Measured properties

Researchers measured CuK2Cl4(H2O)2 and found that its Curie temperature is 0.88 K.
When Pd3Fe (Fm-3m, polycrystal, fcc, atomically disordered, quenched) is measured, the Curie temperature is 491 K.
Researchers measured YFe2Co8Si2 (I4/mmm, ThMn12 type) and found that its Curie temperature is 788 K.
Researchers measured La0.8Ca0.2MnO3 (57Co-doped for emission Mössbauer) and found that its Curie temperature is 200 K.